- Rb6O (P63/m, mean, Rb coordinated by one O, for Rb-O): bond length (lab-measured) 2.7 Å
- Ca2P2O7 (P21/c, α, mean over second eight-coordinated metal site, for Ca-O, 298 K): bond length (lab-measured) 2.54 Å
- InAs (for In-As, 300 K): bond length (lab-measured) 2.62 Å
- Mg(PO2Cl2)2(POCl3)2 (P-1, Mg-O(2), O of PO2Cl2 group, for Mg-O): bond length (lab-measured) 2.003 Å
- CsI3 (shorter of two unequal bonds in triiodide ion, for I-I): bond length (lab-measured) 2.83 Å
- ZrN (Fm-3m, NaCl type (B1), for Zr-N): bond length (lab-measured) 2.289 Å
- EuAgAs (P63/mmc, Ni2In type, for Ag-As): bond length (lab-measured) 2.61 Å
- CoAs3 (Im-3, skutterudite, longer side of pnicogen rectangle, for As-As): bond length (lab-measured) 2.56 Å